{"formula": "Zn3(PO4)2(H2O)4 (parahopeite)", "source": "lab-measured", "unit cell": "a = 5.77 Å, b = 7.55 Å, c = 5.28 Å"}